Laboratory data

Q: What magnetic order has been measured for NiCr1.5Fe0.5O4 (spinel)?
A: ferrimagnetic.

Task: give the experimental result for Tb (below bulk Curie temperature; helical antiferromagnetic between Curie and Neel temperatures).
Answer: magnetic order ferromagnetic

Q: What magnetic order has been measured for SrFeO3 (helical spin structure)?
A: antiferromagnetic.

Q: What magnetic order has been measured for Fe0.99O?
A: antiferromagnetic.

Q: What magnetic order has been measured for FeOOH (goethite, weak parasitic ferromagnetism)?
A: antiferromagnetic.

Q: What magnetic order has been measured for ErRh4B4 (easy plane)?
A: ferromagnetic.

Task: give the experimental result for Eu8Ga16Ge30 (type-I clathrate).
Answer: magnetic order ferromagnetic

Q: What magnetic order has been measured for BiCrO3 (canted, weak ferromagnetic moment)?
A: antiferromagnetic.

Q: What magnetic order has been measured for MnTe (hexagonal layered magnetic-ion lattice)?
A: antiferromagnetic.

Q: What magnetic order has been measured for Ti0.94Ta0.06O2 (film, anatase, defect-induced, grown at 600 C in 1e-5 Torr oxygen)?
A: ferromagnetic.

Task: give the experimental result for MnPt3 (Pm-3m, Cu3Au type).
Answer: magnetic order ferromagnetic

Task: give the experimental result for MnCO3 (weak ferromagnetic moment from canting).
Answer: magnetic order antiferromagnetic